Laboratory data

[measured] NaF (300 K): zone-centre TO phonon = 246.2 cm⁻¹
[measured] CdF2 (Fm-3m, fluorite, F1u mode): zone-centre TO phonon = 204 cm⁻¹
[measured] SrCl2 (Fm-3m, fluorite, 80 K): zone-centre TO phonon = 155 cm⁻¹
[measured] BaF2: zone-centre TO phonon = 195 cm⁻¹
[measured] NaF (Fm-3m, NaCl structure, 298 K): zone-centre TO phonon = 247 cm⁻¹
[measured] CdTe (film, 0.5 um thick film on Al): zone-centre TO phonon = 140 cm⁻¹
[measured] EuS (Fm-3m, cubic, 2 K): zone-centre TO phonon = 186.5 cm⁻¹
[measured] GaAs (298 K): zone-centre TO phonon = 267 cm⁻¹
[measured] RbCl (Fm-3m, NaCl structure, 80 K): zone-centre TO phonon = 124 cm⁻¹
[measured] GaN (P63mc, wurtzite, E1): zone-centre TO phonon = 559.9 cm⁻¹
[measured] GaN (α, E1, in the basal plane): zone-centre TO phonon = 560.08 cm⁻¹
[measured] Ga0.496In0.504P (film, InP-like mode, partially ordered alloy, 298 K): zone-centre TO phonon = 328 cm⁻¹